Values from experiment

Measurements on ZnSb (p-type, doped thermoelectric material, 473 K) yield a thermal conductivity of 1.6 W/(m K).
By experiment, one obtains for C (graphite, pyrolytic, in the basal plane, 100 K) a thermal conductivity of 4980 W/(m K).